{"formula": "SmB66 (Fm-3c, 2.7e+16 carriers per cm³, YB66 type, p-type, 300 K)", "source": "experimental", "Seebeck coefficient [μV/K]": 100}